Laboratory data

Measurements on LiNbO3 yield an elastic constant C13 of 72 GPa.
By experiment, one obtains for Hf (298 K) an elastic constant C13 of 66.1 GPa.
By experiment, one obtains for KB5O8(H2O)4 (orthorhombic, 293 K) an elastic constant C13 of 17.4 GPa.
Measurements on Se (trigonal, 300 K) yield an elastic constant C13 of 26.2 GPa.
By experiment, one obtains for Ca3(VO4)2 (R3c, II, trigonal) an elastic constant C13 of 48.87 GPa.
Measurements on Sc (P63/mmc, α, close-packed hexagonal, 300 K) yield an elastic constant C13 of 29.4 GPa.
Measurements on Tb (P63/mmc, hcp) yield an elastic constant C13 of 21.8 GPa.
Measurements on NbO2 (low-temperature phase (distorted rutile), at low temperature) yield an elastic constant C13 of 171 GPa.
Measurements on H2O (ice, 250 K) yield an elastic constant C13 of 6 GPa.
Measurements on Co (P63/mmc, hcp, 298 K) yield an elastic constant C13 of 103 GPa.
By experiment, one obtains for Hg (R-3m, α-Hg, 83 K) an elastic constant C13 of 30.3 GPa.
Measurements on Al2O3 (trigonal) yield an elastic constant C13 of 111 GPa.